- U (Im-3m, γ, for Fe): diffusion prefactor D0 (experimental) 0.00027 cm²/s
- NiCr2O4 (spinel, for Cr): diffusion prefactor D0 (experimental) 2 cm²/s